Laboratory data

## Cu3As (I-43d, domeykite, calculated from X-ray cell)
Experimental results
density: 7.93 g/cm³

## InCeTe3 (hexagonal)
Experimental results
density: 6.98 g/cm³

## P (yellow (alpha))
Experimental results
density: 1.82 g/cm³

## Si3N4 (β)
Experimental results
density: 3.196 g/cm³

## H2SeO4
Experimental results
density: 2.961 g/cm³

## Mg3(PO4)2(H2O)8 (bobierrite)
Experimental results
density: 2.19 g/cm³

## C (amorphous, film, diamond-like carbon, filtered arc)
Experimental results
density: 3.4 g/cm³

## CaMg(CO3)2 (dolomite)
Experimental results
density: 2.8 g/cm³

## Ca5(PO4)3OH (hydroxyapatite)
Experimental results
density: 3.155 g/cm³

## KCl (Fm-3m, rock salt, X-ray density, 298 K)
Experimental results
density: 1.987 g/cm³

## ScP
Experimental results
density: 3.364 g/cm³

## Zr0.7721Yb0.2279O1.88605 (Fm-3m, fluorite)
Experimental results
density: 6.867 g/cm³

## Al(UO2)2(PO4)2(OH)(H2O)8 (threadgoldite)
Experimental results
density: 3.4 g/cm³

## S (cycloheptasulfur (S7), X-ray density from cell, 193 K)
Experimental results
density: 2.144 g/cm³

## Sr2RuH6 (Fm-3m, fluorite-type metal lattice)
Experimental results
density: 4.25 g/cm³

## Fe80P13C7 (amorphous, rapidly quenched ribbon)
Experimental results
density: 7.55 g/cm³

## Cs2GeCl6 ((NH4)2PtCl6 type)
Experimental results
density: 3.45 g/cm³

## MgSiO3 (majorite)
Experimental results
density: 3.513 g/cm³

## Ti (99.9% purity)
Experimental results
density: 4.507 g/cm³

## Be (fiber or wire, from specific gravity)
Experimental results
density: 1.84 g/cm³

## Ni (Fm-3m, fcc, 298 K)
Experimental results
density: 8.902 g/cm³

## Cr2N (hexagonal)
Experimental results
density: 6.51 g/cm³

## Na21MgCl3(SO4)10 (d'ansite)
Experimental results
density: 2.59 g/cm³

## Sc2SiO5
Experimental results
density: 3.49 g/cm³

## As2O3 (arsenolite (cubic), 323 K)
Experimental results
density: 3.851 g/cm³

## MnSO4(H2O)1 (298 K)
Experimental results
density: 2.95 g/cm³

## Nb (bcc)
Experimental results
density: 8.578 g/cm³

## Co (β, 293 K)
Experimental results
density: 8.7 g/cm³

## Ga2O3 (α)
Experimental results
density: 6.44 g/cm³

## NiBr2 (second of two forms, not specified which)
Experimental results
density: 5.042 g/cm³

## Ag (average of listed range, 298 K)
Experimental results
density: 10.5 g/cm³

## Al (approximate average value, 277 K)
Experimental results
density: 2.7 g/cm³